{"formula": "Zn (P63/mmc, hcp, in the basal plane, 298 K)", "source": "experimental", "resistivity [μΩ cm]": 5.8}